Reported measurements

| composition | static permittivity, lab-measured |
|---|---|
| CaMg(CO3)2 (dolomite) | 8 |
| PbSO4 (anglesite, along c) | 27.3 |